compound & method & refractive index \\
\hline
SrTiO3 (at 413 nm, 298 K) & experiment & 2.627 \\
LiYF4 (greatest principal value) & experiment & 1.472 \\
Ca2B6O11(H2O)5 (at 486 nm, colemanite, greatest principal value) & experiment & 1.6204 \\
AlAs (at 900 nm) & experiment & 2.97 \\
HIO3 (at 1064 nm, least principal value, 293 K) & experiment & 1.813 \\
NH4Gd(SO4)2 (at 589 nm, middle principal value) & experiment & 1.62 \\
CaZnF4 (at 589 nm, middle principal value) & experiment & 1.465 \\
MgO (Fm-3m, at 589 nm, periclase, average of natural mineral range) & experiment & 1.74 \\
SiO2 (at 514.5 nm, quartz, in the basal plane) & experiment & 1.548 \\
CdO (Fm-3m, at 671 nm, monteponite) & experiment & 2.49 \\
K2SO4 (visible region) & experiment & 1.49 \\
MgGa2O4 (at 800 nm, spinel) & experiment & 1.869 \\
Li2Si2O5 (at 589 nm, orthorhombic, greatest principal value) & experiment & 1.558 \\
LiNbO3 (at 1064 nm, doped 0.34 at% Nd, 2.56 mol% MgO, in the basal plane) & experiment & 2.23 \\
ZnO (at 633 nm, hexagonal, in the basal plane) & experiment & 1.99 \\
Cu(IO3)2 (at 589 nm, β, middle principal value) & experiment & 1.94 \\
Cs2Cd(SO4)2(H2O)6 (at 589 nm, monoclinic, middle principal value) & experiment & 1.5 \\
AgCl (at 2000 nm) & experiment & 2 \\
Na3Li3Al2F12 (at 589 nm, cryolithionite) & experiment & 1.34 \\
Ca5H2(AsO4)4(H2O)5 (at 589 nm, vladimirite) & experiment & 1.655 \\
KH2PO4 (at 2000 nm, along c) & experiment & 1.45 \\
K2Be3(SiO3)4 (at 589 nm) & experiment & 1.523 \\
Ca2ZnBe(PO4)2(PO3OH)(H2O)4 (P-1, at 589 nm, ehrleite, middle principal value) & experiment & 1.56 \\
PbMoO4 (at 589 nm, wulfenite, along c) & experiment & 2.28 \\